Researchers measured Cs2SO4 and found that its density is 4.23 g/cm³. Researchers measured Pr3Ge2S8I (monoclinic, X-ray density) and found that its density is 4.644 g/cm³. When BN (polycrystal, cubic, translucent sintered body) is measured, the density is 3.48 g/cm³. Researchers measured Ag (from specific gravity, average value) and found that its density is 10.5 g/cm³. Researchers measured NiSe (mäkinenite) and found that its density is 7.22 g/cm³. Researchers measured CdS (hexagonal (6mm)) and found that its density is 4.825 g/cm³. Researchers measured Ca2ThSi8O20 (amorphous, ekanite, metamict natural mineral) and found that its density is 3.28 g/cm³. When FeSO4(H2O)7 (298 K) is measured, the density is 1.898 g/cm³.